- Fe2O3 (R-3c, α-Al2O3 type (trigonal), 298 K): heat capacity (lab-measured) 104 J/(mol K)